In the laboratory, SnCl4 shows a heat of fusion of 9.16 kJ/mol. In the laboratory, LaF3 shows a heat of fusion of 55.87 kJ/mol. According to lab measurements, Cd has a heat of fusion of 6.2 kJ/mol. According to lab measurements, Mn has a heat of fusion of 12.9 kJ/mol. In the laboratory, BeI2 shows a heat of fusion of 20.9 kJ/mol. According to lab measurements, Ca(BO2)2 (Pbcn) has a heat of fusion of 74.06 kJ/mol. According to lab measurements, CaFe2O4 has a heat of fusion of 108.4 kJ/mol. According to lab measurements, Li has a heat of fusion of 2.887 kJ/mol. According to lab measurements, TeF4 has a heat of fusion of 26.8 kJ/mol. In the laboratory, CO (solid) shows a heat of fusion of 0.833 kJ/mol. In the laboratory, BaSO4 (high-temperature form I) shows a heat of fusion of 40.6 kJ/mol. According to lab measurements, Au (fcc) has a heat of fusion of 12.37 kJ/mol.